Values from experiment

According to lab measurements, Mg (hcp, 298 K) has a unit cell of a = 3.21 Å, c = 5.21 Å.

In the laboratory, Ta4SiTe4 shows a unit cell of a = 10.536 Å, b = 18.275 Å, c = 4.799 Å.

In the laboratory, B (tetragonal boron-I, needle-like crystals) shows a unit cell of a = 8.74 Å, c = 5.07 Å.

In the laboratory, LaOCl (P4/nmm, PbFCl type) shows a unit cell of a = 4.11 Å, c = 6.87 Å.

In the laboratory, DyBa2Cu3O6.82 (orthorhombic, as prepared under 1 atm O2) shows a unit cell of a = 3.828 Å, b = 3.889 Å, c = 11.668 Å.

In the laboratory, ScH2 (Fm-3m, fluorite, 298 K) shows a unit cell of a = 4.784 Å.

According to lab measurements, U (Im-3m, γ, bcc, high-temperature phase) has a unit cell of a = 3.53 Å.

In the laboratory, HoCo4B4 (P42/nmc, 298 K) shows a unit cell of a = 5.02 Å, c = 7.003 Å.

In the laboratory, MgDy2S4 (MnY2S4 type) shows a unit cell of a = 12.59 Å, b = 12.7 Å, c = 3.77 Å.

According to lab measurements, SnS2 (P-3m1, CdI2 type (C6)) has a unit cell of a = 3.65 Å, c = 5.88 Å.

According to lab measurements, VO2 (monoclinic, low-temperature, 298 K) has a unit cell of a = 5.743 Å.

According to lab measurements, Ba3C60 (Pm-3n, powder, A15) has a unit cell of a = 11.34 Å.